Measured properties

[experimental] UN: standard entropy = 62 J/(mol K)
[experimental] SrO2 (298 K): standard entropy = 62 J/(mol K)